Bi(NO3)3(H2O)5 (298 K) | lab-measured | density 2.8 g/cm³
Ag3AsS3 | lab-measured | density 5.5 g/cm³
FeSO4(H2O)7 (melanterite, specific gravity of mineral) | lab-measured | density 1.9 g/cm³
FeS2 (marcasite, from specific gravity) | lab-measured | density 4.85 g/cm³
Zn2Fe(PO4)2(H2O)4 (phosphophyllite) | lab-measured | density 3.13 g/cm³
PbS (Fm-3m, NaCl type, 300 K) | lab-measured | density 7.596 g/cm³
YB2 (P6/mmm, AlB2 type, X-ray density) | lab-measured | density 5.07 g/cm³
Na2Fe(SO4)2(OH)(H2O) (metasideronatrite, measured specific gravity) | lab-measured | density 2.68 g/cm³
Ge0.15As0.1Se0.75 (amorphous) | lab-measured | density 4.427 g/cm³
Rb2MnF6 (Fm-3m, cubic, K2PtCl6 type) | lab-measured | density 3.73 g/cm³
LaP7 (P21/c) | lab-measured | density 3.67 g/cm³
MnO(OH) (feitknechtite (β), measured specific gravity) | lab-measured | density 3.8 g/cm³
Tl2SnTe3 (orthorhombic, directly measured) | lab-measured | density 7.53 g/cm³
W (Im-3m, bcc) | lab-measured | density 19.27 g/cm³
Lu2SiO5 (C2/c, Ce-doped) | lab-measured | density 7.41 g/cm³
La | lab-measured | density 6.138 g/cm³
PbGa2S4 (orthorhombic, calculated from X-ray cell) | lab-measured | density 4.858 g/cm³
CaCO3 (calcite, listed as specific gravity) | lab-measured | density 2.71 g/cm³
Al2Si2O5(OH)4 (Cc, dickite, X-ray density, 298 K) | lab-measured | density 2.6 g/cm³
Co87.4P12.6 (amorphous, electrodeposited foil) | lab-measured | density 7.97 g/cm³
UO2CO3(H2O) (blatonite) | lab-measured | density 4.05 g/cm³
Pb9Cu8Ag3Cl21(OH)16(H2O)1 (boleite) | lab-measured | density 5.05 g/cm³
Ti4AlN3 | lab-measured | density 4.76 g/cm³
Nb3Ge | lab-measured | density 8.47 g/cm³